Al6Si2O13 (ceramic, mullite, 298 to 373 K) was studied experimentally, and its linear thermal expansion coefficient equals 3.2 10⁻⁶/K.
As measured, V (Im-3m, bcc) is found to have a linear thermal expansion coefficient of 7.74 10⁻⁶/K.
As measured, NaI (Fm-3m, NaCl structure, 500 K) is found to have a linear thermal expansion coefficient of 51.8 10⁻⁶/K.
As measured, Y3Sc2Ga3O12 (Ia-3d, garnet) is found to have a linear thermal expansion coefficient of 6.55 10⁻⁶/K.
Cd (distilled, 313 K) was studied experimentally, and its linear thermal expansion coefficient equals 30.69 10⁻⁶/K.
Al (polycrystal, 293 to 473 K) was studied experimentally, and its linear thermal expansion coefficient equals 24.5 10⁻⁶/K.
CaMgSiO4 (monticellite, 273 to 1473 K) was studied experimentally, and its linear thermal expansion coefficient equals 12.8 10⁻⁶/K.
As measured, InN (P63mc, wurtzite, approximate, along a, 300 K) is found to have a linear thermal expansion coefficient of 3.8 10⁻⁶/K.
Hf was studied experimentally, and its linear thermal expansion coefficient equals 5.6 10⁻⁶/K.
ThSiO4 (β, monoclinic, along c, 298 K) was studied experimentally, and its linear thermal expansion coefficient equals 3.4 10⁻⁶/K.
BeO (polycrystal, approximate mean value, 298 to 1273 K) was studied experimentally, and its linear thermal expansion coefficient equals 10 10⁻⁶/K.
ZnCO3 (R-3c, calcite type, along c, 298 K) was studied experimentally, and its linear thermal expansion coefficient equals 23.51 10⁻⁶/K.
As measured, Ca5(PO4)3F (ceramic) is found to have a linear thermal expansion coefficient of 9 10⁻⁶/K.
TiO was studied experimentally, and its linear thermal expansion coefficient equals 9 10⁻⁶/K.
Ca (fcc) was studied experimentally, and its linear thermal expansion coefficient equals 21.6 10⁻⁶/K.
LiF (12 K) was studied experimentally, and its linear thermal expansion coefficient equals 0.015 10⁻⁶/K.